Laboratory data

| composition | melting point [°C], experimental |
|---|---|
| BF3(H2S) | -137 |
| Br2 (solid) | -5.7 |
| Li2BeF4 | 475 |
| NH4Cr(SO4)2(H2O)12 (Pa-3, melts in its own water of crystallisation) | 94 |